Reported measurements

Experiment gives MgF2 (for Mg-F) a bond length of 2 Å.